Experimental results

Researchers measured Ti3SiC2 (P63/mmc) and found that its unit cell is a = 3.07 Å, c = 17.67 Å.
When LiBaF3 (perovskite) is measured, the unit cell is a = 3.996 Å.
Researchers measured Li1.3Al0.3Sn0.35Ti1.35(PO4)3 (R-3c, powder, NASICON-type) and found that its unit cell is a = 8.528 Å, c = 20.944 Å.
Researchers measured Ar (Fm-3m, fcc, very low temperature) and found that its unit cell is a = 5.3 Å.
When Zr0.99Nd0.005Ce0.005SiO3.9975 (I41/amd, ceramic, zircon) is measured, the unit cell is a = 6.603 Å, c = 5.98 Å.
Researchers measured CaCO3 (vaterite) and found that its unit cell is a = 4.13 Å, c = 8.48 Å.
Researchers measured Y2NiMnO6 (double perovskite) and found that its unit cell is a = 5.228 Å, b = 5.552 Å, c = 7.487 Å.
Researchers measured LiNbO3 (R3c, hexagonal axes) and found that its unit cell is a = 5.147 Å, c = 13.856 Å.
Researchers measured Co(NH3)6SeO4I (Fm-3m, K2PtCl6 type (J1_1)) and found that its unit cell is a = 10.81 Å.
When Al3Ti (tI8) is measured, the unit cell is a = 3.85 Å.
Researchers measured Si3N4 (α, 0 °C value from fit to 20-1000 °C data, 273 K) and found that its unit cell is c = 5.616 Å.
When B (polycrystal, β-tetragonal) is measured, the unit cell is a = 10.12 Å, c = 14.14 Å.